{"formula": "ZnSe", "source": "measured", "exciton binding energy [meV]": 21}
{"formula": "Ge", "source": "measured", "exciton binding energy [meV]": 4.2}